- W (873 to 1273 K): linear thermal expansion coefficient (lab-measured) 5.2 10⁻⁶/K
- Ho5Co6Sn18 (I41/acd, polycrystal, Tb5Rh6Sn18 type, along a, 295 to 583 K): linear thermal expansion coefficient (lab-measured) 10.2 10⁻⁶/K
- La0.8Sr0.2Co0.8Fe0.2O3 (perovskite, temperature range not clearly stated): linear thermal expansion coefficient (lab-measured) 20.1 10⁻⁶/K
- SiC (ceramic, pressureless sintered (SSiC), 293 to 1273 K): linear thermal expansion coefficient (lab-measured) 4.1 10⁻⁶/K
- ZnO (P63mc, B4, in the basal plane): linear thermal expansion coefficient (lab-measured) 6.9 10⁻⁶/K
- KBr (Fm-3m, rock-salt, 12 K): linear thermal expansion coefficient (lab-measured) 0.35 10⁻⁶/K
- KAlSi2O6 (leucite, non-cubic, mean linear coefficient, 473 to 773 K): linear thermal expansion coefficient (lab-measured) 26 10⁻⁶/K
- AgCl (Fm-3m, 300 K): linear thermal expansion coefficient (lab-measured) 32.4 10⁻⁶/K
- Tl (P63/mmc, polycrystal, hcp, averaged from single-crystal data, 100 K): linear thermal expansion coefficient (lab-measured) 25.2 10⁻⁶/K
- I (average over axes, 75 K): linear thermal expansion coefficient (lab-measured) 47 10⁻⁶/K
- Sc (hexagonal): linear thermal expansion coefficient (lab-measured) 10.2 10⁻⁶/K
- Ta (99.9% purity, 293 to 373 K): linear thermal expansion coefficient (lab-measured) 6.43 10⁻⁶/K
- U (P42/mnm, β, within β-phase range, along a): linear thermal expansion coefficient (lab-measured) 25 10⁻⁶/K
- Na (polycrystal, 273 to 290 K): linear thermal expansion coefficient (lab-measured) 68.2 10⁻⁶/K
- Cu0.7Zn0.3 (polycrystal, 70Cu-30Zn brass): linear thermal expansion coefficient (lab-measured) 19.9 10⁻⁶/K
- InP (F-43m, zinc blende, 300 K): linear thermal expansion coefficient (lab-measured) 4.55 10⁻⁶/K
- Si3N4 (whisker, 293 to 1273 K): linear thermal expansion coefficient (lab-measured) 3.4 10⁻⁶/K
- PuO2 (973 K): linear thermal expansion coefficient (lab-measured) 12.54 10⁻⁶/K
- MgO (periclase, mean up to 1000 C): linear thermal expansion coefficient (lab-measured) 13.8 10⁻⁶/K
- Al4.48Si1.52O9.76 (mullite, along c, 573 to 1173 K): linear thermal expansion coefficient (lab-measured) 5.8 10⁻⁶/K
- Ge (400 K): linear thermal expansion coefficient (lab-measured) 6.2 10⁻⁶/K
- Cr7C3 (293 to 1073 K): linear thermal expansion coefficient (lab-measured) 10.1 10⁻⁶/K
- ScB2 (along c, 303 to 1373 K): linear thermal expansion coefficient (lab-measured) 4.9 10⁻⁶/K
- SnO2 (P42/mnm, cassiterite, in the basal plane, 313 K): linear thermal expansion coefficient (lab-measured) 3.21 10⁻⁶/K